Experimental results

compound	unit cell (lab-measured)
Ne (Fm-3m, fcc, 15 K)	a = 4.47 Å
Na2Ti2As2O (I4/mmm, anti-K2NiF4 type)	a = 4.07 Å, c = 15.288 Å
LiCaAlF6 (P-31c)	a = 5.008 Å, c = 9.643 Å
(PbS)1.14(TaS2)2 (powder, misfit layer, monoclinic, common to both sublattices, 298 K)	a = 5.754 Å, c = 18.016 Å
Pu (δ′, body-centred tetragonal, 738 K)	a = 3.327 Å, c = 4.482 Å
SiAl3O2N3 (8H)	a = 2.998 Å, c = 23.02 Å
NH4MnF3 (perovskite, cubic or pseudocubic cell)	a = 4.241 Å
Cr2MnS4 (spinel)	a = 10.07 Å
(W0.2V0.8)3O7 (I4/mmm)	a = 14.01 Å, c = 3.72 Å
In2Te3 (β, disordered cubic)	a = 6.16 Å
InCl (β (yellow, cubic))	a = 12.373 Å
Pb2P2S6 (monoclinic)	a = 9.402 Å, b = 7.466 Å, c = 6.612 Å